Values from experiment

compound & method & defect level above the valence band [eV] \\
\hline
Si (hole trap, quenched, for Fe-B pair) & experiment & 0.1 \\
GaN (acceptor, p-type, 100 keV proton irradiated, proposed identity, for Ga vacancy) & experiment & 0.85 \\
Si (acceptor, from temperature dependence of current, for In) & experiment & 0.158 \\
Si (acceptor, ionization energy, for Ga) & experiment & 0.073 \\
InSb (F-43m, zincblende, acceptor, Cu-, for Cu) & experiment & 0.056 \\
Si (hole trap, for Ni) & experiment & 0.21 \\
GaAs (acceptor, Cu-Li co-doped, for Cu-Li complex) & experiment & 0.11 \\
Si (interstitial, Fe+/Fe0 transition, for Fe, 298 K) & experiment & 0.38 \\
Ge (acceptor, first ionization, for Zn) & experiment & 0.03 \\
Si (donor level, activation energy, electron-irradiated p-type Cz, for divacancy) & experiment & 0.192 \\
Si (acceptor, ground state, for Al) & experiment & 0.068 \\
GaAs (acceptor, for Ni, 200 to 300 K) & experiment & 0.38 \\
Si (acceptor (-/0), interstitial, for V) & experiment & 1.01 \\
GaAs (copper-related level, thermal activation energy, for Cu) & experiment & 0.45 \\
SiC (P63mc, 6H, acceptor, deep Be centres with adjacent C vacancy, for Be) & experiment & 0.6 \\
GaAs (acceptor, for Li) & experiment & 0.025 \\
GaP (acceptor, neutral Mn2+(d5)+hole, for Mn) & experiment & 0.38775 \\
CdTe (deep donor, Sn2+/3+ level, for Sn) & experiment & 0.8 \\
AlN (polycrystal, acceptor, (-/0) transition, Al site, for Fe) & experiment & 3 \\
Ge (acceptor, 0/-, substitutional, for Au) & experiment & 0.135 \\
Ge (acceptor, substitutional, for B) & experiment & 0.01 \\
GaAs (F-43m, zincblende, acceptor, for Zn) & experiment & 0.029 \\
GaAs (F-43m, zincblende, acceptor, for Be) & experiment & 0.03 \\
InP (F-43m, acceptor, for Cd) & experiment & 0.057 \\
Si (donor, interstitial-substitutional pair, activation energy, for CrAl pair) & experiment & 0.45 \\
GaAs (acceptor, for Mg) & experiment & 0.031 \\
SiC (6H, donor, V4+/V5+, approximate, for V) & experiment & 1.6 \\
SiC (P63mc, 4H, donor, for Er) & experiment & 0.75 \\
Ge (for Cd) & experiment & 0.05 \\
Si (donor, for Ta) & experiment & 0.58 \\
GaAs (acceptor, neutral to singly ionized (0/-), substitutional Ga site, for Co) & experiment & 0.16 \\
GaAs (F-43m, zincblende, acceptor, for Ag) & experiment & 0.238 \\